Experiment gives Tm (Curie-Weiss fit to high-temperature susceptibility) a Curie-Weiss temperature of 17.4 K.
Experiment gives HoCo2Si2 (I4/mmm) a Curie-Weiss temperature of -8 K.
Experiments find that CuCl2 (C2/m, monoclinic) has a Curie-Weiss temperature of -109 K.
Experiment gives Fe2F5(H2O)7 (fit 4.2-60 K) a Curie-Weiss temperature of -6.9 K.
Experiment gives BaMn(CO3)F2 (Curie-Weiss fit above 90 K) a Curie-Weiss temperature of -52 K.
Experiment gives Gd2RhSi3 (AlB2-derived hexagonal) a Curie-Weiss temperature of 2 K.
Experiments find that NpSb (Fm-3m, NaCl type) has a Curie-Weiss temperature of 150 K.
Experiment gives Sc7Cl12C a Curie-Weiss temperature of -36 K.
Experiments find that CoCl2 (fit below 400 K) has a Curie-Weiss temperature of 18.5 K.
Experiment gives LaMn0.5Ni0.5O3 (orthorhombic) a Curie-Weiss temperature of 300 K.
Experiment gives Bi1.44Mn1.28Nb1.28O7 (Fd-3m, pyrochlore) a Curie-Weiss temperature of -34 K.
Experiment gives Er2Mn2O7 (Fd-3m, pyrochlore) a Curie-Weiss temperature of 37.4 K.
Experiments find that TmNi2P2 has a Curie-Weiss temperature of 5 K.
Experiment gives YbNi4P2 (P42/mnm, ZrFe4Si2 type, in the basal plane, 200 to 400 K) a Curie-Weiss temperature of -33 K.
Experiment gives EuO (insulating, possibly oxygen-rich sample) a Curie-Weiss temperature of 81 K.
Experiments find that TbNi2P2 has a Curie-Weiss temperature of 5 K.
Experiments find that Ho2Fe3Si5 (P4/mnc, Sc2Fe3Si5 type) has a Curie-Weiss temperature of 0.3 K.
Experiment gives MnS (α) a Curie-Weiss temperature of -403 K.
Experiments find that CrAs0.9Sb0.1 (P63/mmc, NiAs type, fit above the MnP-NiAs structural transition) has a Curie-Weiss temperature of -77 K.
Experiment gives Co0.5Ni0.5O1.71 (powder, metastable, delithiated) a Curie-Weiss temperature of -60 K.
Experiments find that NiF2 has a Curie-Weiss temperature of -116 K.
Experiment gives TbRhSi (Pnma, TiNiSi type) a Curie-Weiss temperature of 48 K.
Experiment gives Yb2Ti2O7 (pyrochlore, approximate) a Curie-Weiss temperature of 0.6 K.
Experiment gives UPdIn (P-62m, Fe2P type, Curie-Weiss fit above 100 K, along c) a Curie-Weiss temperature of 34 K.
Experiment gives Sr2NiTeO6 (nanocrystalline sample) a Curie-Weiss temperature of -210 K.
Experiments find that NpN (Fm-3m, NaCl type) has a Curie-Weiss temperature of 100 K.
Experiments find that HoPtSn (P-62m, Fe2P type) has a Curie-Weiss temperature of 4 K.
Experiments find that La0.7Ca0.3MnO3 (Curie-Weiss fit at 1610 Oe) has a Curie-Weiss temperature of 210 K.
Experiment gives Ce a Curie-Weiss temperature of -45 K.
Experiment gives Yb0.94Fe4Sb12 (Im-3, filled skutterudite) a Curie-Weiss temperature of 22.3 K.
Experiment gives KFe(Fe(CN)6)(H2O)1.9 (fit above 77 K) a Curie-Weiss temperature of 22 K.
Experiments find that K3VF6 has a Curie-Weiss temperature of -14 K.